Cs (298 K) by measurement -> heat capacity 32 J/(mol K)
ZrB2 (298 K) by measurement -> heat capacity 48 J/(mol K)
SiO2 (amorphous, 298.15 K) by measurement -> heat capacity 44 J/(mol K)
Y3Al5O12 (Ia-3d, garnet, 300 K) by measurement -> heat capacity 360 J/(mol K)
Mn (mean over 0-100 C, 273 to 373 K) by measurement -> heat capacity 28 J/(mol K)
CaCl2(H2O)6 by measurement -> heat capacity 311 J/(mol K)
SnS by measurement -> heat capacity 53 J/(mol K)
PbCO3 (298 K) by measurement -> heat capacity 88 J/(mol K)
Ru (P63/mmc, hcp, 293 K) by measurement -> heat capacity 25 J/(mol K)
MgF2 (298 K) by measurement -> heat capacity 62 J/(mol K)
Mn (293 to 373 K) by measurement -> heat capacity 28 J/(mol K)
LiTaO3 (trigonal) by measurement -> heat capacity 102 J/(mol K)
MoO3 (298 K) by measurement -> heat capacity 75 J/(mol K)
Zn (hexagonal, 293 K) by measurement -> heat capacity 25 J/(mol K)
K4Fe(CN)6(H2O)3 (298 K) by measurement -> heat capacity 482 J/(mol K)
Al (mean over range, 273 to 373 K) by measurement -> heat capacity 24 J/(mol K)
V (273 K) by measurement -> heat capacity 25 J/(mol K)
ZnF2 (from polynomial fit against temperature, 298 K) by measurement -> heat capacity 66 J/(mol K)
CrN (approximate, 294 K) by measurement -> heat capacity 47 J/(mol K)
K2O (298 K) by measurement -> heat capacity 74 J/(mol K)
Fe (approximate value, 294 K) by measurement -> heat capacity 26 J/(mol K)
Sn (β, 293 K) by measurement -> heat capacity 27 J/(mol K)
Rh by measurement -> heat capacity 25 J/(mol K)
SrUO4 (α (rhombohedral), 298.15 K) by measurement -> heat capacity 131 J/(mol K)
Fe2O3 (hematite) by measurement -> heat capacity 100 J/(mol K)
Ag2S (298 K) by measurement -> heat capacity 75 J/(mol K)
IrS2 (298.15 K) by measurement -> heat capacity 66 J/(mol K)
Si (mean over 0-100 C, 273 to 373 K) by measurement -> heat capacity 21 J/(mol K)
Li (Im-3m, bcc, 298 K) by measurement -> heat capacity 25 J/(mol K)
Na (Im-3m, bcc) by measurement -> heat capacity 28 J/(mol K)
ZnSiO3 (monoclinic, 298 K) by measurement -> heat capacity 85 J/(mol K)
TiO2 (I41/amd, anatase, 298 K) by measurement -> heat capacity 57 J/(mol K)